## Si (for Er)
Measured results
defect level below the conduction band: 0.15 eV